- Mo2B5: Young's modulus (measured) 685 GPa
- Al2O3 (ceramic, structural ceramic): Young's modulus (measured) 344 GPa
- NaBr (polycrystal, 298 K): Young's modulus (measured) 30 GPa
- Zn (polycrystal, sheet): Young's modulus (measured) 96.5 GPa